The conduction band of Ni0.5Zn0.5Fe2O4 lies approximately 2.02 eV above its valence band.

The gap in RbCaF₃ amounts to 10.9 eV.